Laboratory data

- CuI (323 K): transition pressure (lab-measured) 1.3612 GPa